Laboratory data

[measured] ZrO2 (film, indicative value, depends on deposition): refractive index = 2